Reported measurements

Experiment gives PrSi (293 K) a resistivity of 102 μΩ cm.

Experiment gives Cu (conductivity, electrolytic, drawn and annealed in hydrogen, 273 K) a resistivity of 1.561 μΩ cm.

Experiments find that Fe0.942Si0.058 (polycrystal, 3 wt% Si, 25 um ribbon) has a resistivity of 50 μΩ cm.

Experiments find that Cu0.508Au0.492 (alloy, 25 wt% Cu, 293 K) has a resistivity of 14.09 μΩ cm.

Experiments find that W (973 K) has a resistivity of 24 μΩ cm.

Experiments find that Au0.5577Pd0.4423 (350 K) has a resistivity of 19.1 μΩ cm.

Experiments find that Ru (P63/mmc, hcp, 295 K) has a resistivity of 7.41 μΩ cm.

Experiments find that Zr (hcp, 273 K) has a resistivity of 40.5 μΩ cm.

Experiments find that Pt0.892Rh0.108 (annealed) has a resistivity of 17 μΩ cm.

Experiment gives Pb (given as conductivity, 273 K) a resistivity of 19.2 μΩ cm.

Experiment gives Fe (commercial 99.95% purity) a resistivity of 10 μΩ cm.

Experiments find that Cu (electrical conductivity, rounded value, 273 K) has a resistivity of 1.54 μΩ cm.

Experiments find that W (773 K) has a resistivity of 18.3 μΩ cm.

Experiment gives Re (hexagonal close-packed) a resistivity of 19.14 μΩ cm.

Experiments find that Cu0.081Pd0.919 (273 K) has a resistivity of 20 μΩ cm.

Experiments find that CoSi2 (Fm-3m, fluorite, approximate, 298 K) has a resistivity of 15 μΩ cm.